PbBi2Nb2O9 is a semiconductor whose gap is 2.88 eV. Rb4Pb(PSe4)2 possesses a gap of around 2.22 eV.